Experimental results

In the laboratory, Ti0.18Fe2.82O4 (along [111], 173 K) shows a saturation magnetostriction of 112 10⁻⁶.
In the laboratory, Fe2.82Ti0.18O4 (titanomagnetite, along [100], 290 K) shows a saturation magnetostriction of 47 10⁻⁶.
In the laboratory, MgFe2O4 (spinel, along [100]) shows a saturation magnetostriction of -10.6 10⁻⁶.
In the laboratory, Ni (purity >98%) shows a saturation magnetostriction of -33 10⁻⁶.
According to lab measurements, Fe0.876Si0.124 (polycrystal, 6.65 wt% Si sheet) has a saturation magnetostriction of 0.2 10⁻⁶.